Experimental results

[lab-measured] Ge (low doping, 300 K): electron mobility = 3900 cm²/(V s)
[lab-measured] GaAs (2e+15 carriers per cm³, n-type, vapour phase grown, 300 K): electron mobility = 8800 cm²/(V s)
[lab-measured] SiC (P63mc, 6e+18 carriers per cm³, 6H, n-type, sublimation-grown bulk): electron mobility = 53 cm²/(V s)
[lab-measured] Cd2SnO4 (film, DC magnetron sputtered, carrier density above 1e20 per cm3): electron mobility = 35 cm²/(V s)
[lab-measured] Ga0.47In0.53As (film, high-purity n-type, 6 um epitaxial layer on InP, 77 K): electron mobility = 48000 cm²/(V s)
[lab-measured] ZnO (film, 5.6e+19 carriers per cm³, n-type, c-axis-oriented, not implanted, Hall, 298 K): electron mobility = 1.94 cm²/(V s)
[lab-measured] Ga0.451In0.549As (film, 3.4e+15 carriers per cm³, nominally undoped, n-type, epitaxial on InP, Hall, 300 K): electron mobility = 9400 cm²/(V s)
[lab-measured] Si (film, 2.2e+19 carriers per cm³, n+ polycrystalline film, P-doped, solid phase crystallized, before rapid thermal anneal, Hall, 300 K): electron mobility = 40 cm²/(V s)
[lab-measured] ZnO (film, 1e+14 carriers per cm³, ALD film grown at 100 C, Hall): electron mobility = 1.3 cm²/(V s)
[lab-measured] GaSb (F-43m, 6e+16 carriers per cm³, zincblende, n-type, Te-doped, 300 K): electron mobility = 2000 cm²/(V s)
[lab-measured] In2O3 (maximum, melt-grown bulk, Hall, 298 K): electron mobility = 200 cm²/(V s)
[lab-measured] InP (F-43m, zincblende, donor density about 1e15 cm-3, 300 K): electron mobility = 5000 cm²/(V s)
[lab-measured] GaP0.8As0.2 (1.3e+18 carriers per cm³, Te and Zn doped, 300 K): electron mobility = 60 cm²/(V s)
[lab-measured] GaSb (undoped, low field): electron mobility = 7700 cm²/(V s)
[lab-measured] GaAs0.975Bi0.025 (film, n-type, approximate value, Hall, 298 K): electron mobility = 2600 cm²/(V s)
[lab-measured] SiC (P63mc, 6H, approximate, in the basal plane): electron mobility = 375 cm²/(V s)
[lab-measured] InSb (77 K): electron mobility = 300000 cm²/(V s)
[lab-measured] Cu2GeS3 (tetragonal, low-temperature form, 300 K): electron mobility = 360 cm²/(V s)
[lab-measured] SnO2 (film, 2e+20 carriers per cm³, Sb-doped, spray-deposited, Hall): electron mobility = 15 cm²/(V s)
[lab-measured] SiC (6H, Hall, 300 K): electron mobility = 370 cm²/(V s)
[lab-measured] SnSe2 (n-type): electron mobility = 33 cm²/(V s)
[lab-measured] SnO2 (natural crystal, n-type, approximate, Hall, 298 K): electron mobility = 40 cm²/(V s)
[lab-measured] CuInSe2 (4e+17 carriers per cm³, n-type, annealed under minimum S or Se pressure): electron mobility = 320 cm²/(V s)
[lab-measured] CdGeP2 (I-42d, chalcopyrite, not deliberately doped, 6e10 to 8e12 carriers per cm3, Hall, 300 K): electron mobility = 400 cm²/(V s)
[lab-measured] Sn (α (cubic), 300 K): electron mobility = 2500 cm²/(V s)
[lab-measured] GaP0.1As0.9 (1.5e+17 carriers per cm³, epitaxial, n-type, Se, Te or Sn doped, 300 K): electron mobility = 5000 cm²/(V s)
[lab-measured] U3O8: electron mobility = 0.79 cm²/(V s)
[lab-measured] ZnO (largest measured, nearly pure, 300 K): electron mobility = 180 cm²/(V s)
[lab-measured] InSb (78 K): electron mobility = 460000 cm²/(V s)
[lab-measured] AlSb (lightly doped, 300 K): electron mobility = 200 cm²/(V s)
[lab-measured] CdTe (298 K): electron mobility = 950 cm²/(V s)
[lab-measured] SiC (6H, maximum, 300 K): electron mobility = 360 cm²/(V s)